Experimental results

H2O (P63/mmc, ice Ih, 257 K) by measurement -> elastic constant C11 13.93 GPa
SrTiO3 (Pm-3m, cubic perovskite, 298 K) by measurement -> elastic constant C11 319 GPa
Zn (hexagonal) by measurement -> elastic constant C11 164 GPa
In (I4/mmm, body-centered tetragonal, adiabatic, 298 K) by measurement -> elastic constant C11 45.4 GPa
CaMoO4 (powellite, 298 K) by measurement -> elastic constant C11 144 GPa
NaCl (600 K) by measurement -> elastic constant C11 38.7 GPa
Ge (Fd-3m, diamond, 300 K) by measurement -> elastic constant C11 129.11 GPa
SrTiO3 (cubic, adiabatic, 298 K) by measurement -> elastic constant C11 316 GPa
PbTe (100 K) by measurement -> elastic constant C11 122.77 GPa
Mg (P63/mmc, hcp, 298 K) by measurement -> elastic constant C11 56.4 GPa
V3Si (Pm-3n, A15, 77 K) by measurement -> elastic constant C11 233.6 GPa
H2O (ice I, value at 0 C of polynomial fit to measured data, 273 K) by measurement -> elastic constant C11 12.904 GPa
NaCl (Fm-3m, rock salt) by measurement -> elastic constant C11 48.74 GPa
K (295 K) by measurement -> elastic constant C11 3.72 GPa
Hf (P63/mmc, hcp, contains 4.1 mass% Zr, 73 K) by measurement -> elastic constant C11 189.1 GPa
Mg2SiO4 (Fd-3m, ringwoodite (γ)) by measurement -> elastic constant C11 327 GPa
NH4H2PO4 (tetragonal, constant electric field (E = 0)) by measurement -> elastic constant C11 67.6 GPa
BaF2 (298 K) by measurement -> elastic constant C11 92 GPa
Ti (hexagonal, 298 K) by measurement -> elastic constant C11 162 GPa
Si3N4 (ceramic, β, single-crystal constants from X-ray elastic constants via Kröner model, pressureless sintered) by measurement -> elastic constant C11 410 GPa
InSb by measurement -> elastic constant C11 66.7 GPa
KCl (adiabatic, 300 K) by measurement -> elastic constant C11 40.3 GPa
CdTe (F-43m, zincblende) by measurement -> elastic constant C11 55.7 GPa
TlBr (298 K) by measurement -> elastic constant C11 37.6 GPa
Al (298 K) by measurement -> elastic constant C11 105.67 GPa
H2O (hexagonal ice) by measurement -> elastic constant C11 13.8 GPa
Fe0.95O (wüstite) by measurement -> elastic constant C11 218 GPa
ZnS (cubic, 298 K) by measurement -> elastic constant C11 108 GPa
Si by measurement -> elastic constant C11 163 GPa
CaMoO4 (tetragonal, 298 K) by measurement -> elastic constant C11 144.7 GPa
NaBr (240 K) by measurement -> elastic constant C11 41.53 GPa
PbS (galena, 298 K) by measurement -> elastic constant C11 127 GPa